Laboratory data

Experiment gives SiO (amorphous, film, 300 K) a density of 2.1 g/cm³. Experiment gives Th (293 K) a density of 12 g/cm³. Experiments find that V (298 K) has a density of 6.2 g/cm³. Experiments find that Na2CaMg(PO4)2 (P21/c, brianite, synthetic) has a density of 3.1 g/cm³. Experiment gives FNO (solid) a density of 1.7 g/cm³. Experiments find that MnTiO3 (hexagonal) has a density of 4.5 g/cm³. Experiments find that Pb7S2Br10 (hexagonal, calculated from X-ray cell) has a density of 6.8 g/cm³. Experiments find that Mn3TeO6 (R-3, Mg3TeO6 type) has a density of 5.2 g/cm³. Experiment gives Y3Al5O12 (garnet) a density of 4.6 g/cm³. Experiments find that SiO2 (powder, 200 mesh mineral silica filler) has a density of 2.6 g/cm³. Experiment gives Kr (solid, 110 K) a density of 2.8 g/cm³. Experiment gives NiAs (P63/mmc, niccolite, 298 K) a density of 7.8 g/cm³. Experiment gives GaTlSiS4 (orthorhombic) a density of 4.2 g/cm³. Experiment gives Cu3N (298 K) a density of 5.8 g/cm³. Experiments find that EuBr3 has a density of 5.4 g/cm³. Experiments find that PbMnTeO6 (kuranakhite, orthorhombic) has a density of 6.7 g/cm³. Experiment gives Sb (R-3m, specific gravity of mineral) a density of 6.7 g/cm³. Experiment gives TiC (ceramic, face-centred cubic, theoretical density) a density of 4.9 g/cm³. Experiments find that Al4(PO4)3(OH)3(H2O)9 (vantasselite, orthorhombic) has a density of 2.3 g/cm³. Experiments find that AlN (ceramic, typical sintered substrate with sintering additives) has a density of 3.3 g/cm³. Experiment gives LiCoO2 a density of 5.1 g/cm³. Experiment gives SrZrO3 (orthorhombic-II perovskite, theoretical density, 1033 K) a density of 5.4 g/cm³. Experiment gives BaBr2 (298 K) a density of 4.8 g/cm³. Experiment gives Zr2Si (I4/mcm, C16, calculated from X-ray cell) a density of 6 g/cm³. Experiments find that KBr0.22I0.78 (Fm-3m, rock salt, X-ray density, 300 K) has a density of 3.1 g/cm³. Experiment gives KSbS2 (C2/c) a density of 3.2 g/cm³. Experiments find that U (initial density of shock-wave sample) has a density of 19 g/cm³. Experiments find that Tm2O3 (Ia-3, Mn2O3 type, 293 K) has a density of 8.9 g/cm³. Experiment gives Ni (298 K) a density of 8.9 g/cm³. Experiments find that PbU4O13(H2O)4 (Cmc21, fourmarierite, from X-ray cell) has a density of 6 g/cm³. Experiment gives TiC (293 K) a density of 4.9 g/cm³. Experiments find that LaS2 has a density of 4.8 g/cm³.